- PbCO3 (orthorhombic): unit cell (measured) a = 8.485 Å, b = 6.158 Å, c = 5.176 Å
- Sb2Te3 (R-3m, tellurantimony, tellurobismuthite type): unit cell (measured) a = 4.25 Å, c = 30.4 Å
- NaTi2Al5O12: unit cell (measured) a = 9.08 Å, b = 15.519 Å, c = 2.919 Å
- Pd2MnAl (B2, B2 disordered, doubled L2_1-type cell): unit cell (measured) a = 6.165 Å
- Mn (α): unit cell (measured) a = 8.908 Å
- KRh4Sb10Si2 (Im-3, filled skutterudite): unit cell (measured) a = 9.248 Å
- MoCl3 (monoclinic layered polymorph): unit cell (measured) a = 6.065 Å, b = 9.76 Å, c = 7.25 Å
- RbSnS2 (trigonal): unit cell (measured) a = 3.76 Å, c = 24.43 Å
- Ce (Fm-3m, fcc, collapsed low-temperature phase, below -157 C on cooling): unit cell (measured) a = 4.85 Å
- Ce1.1208Fe4B4 (rare-earth sublattice subcell of composite structure, 298 K): unit cell (measured) c = 3.489 Å
- Th7Co3 (hexagonal): unit cell (measured) a = 9.83 Å, c = 6.17 Å
- TiS2 (P-3m1, 1T): unit cell (measured) a = 3.405 Å, c = 5.699 Å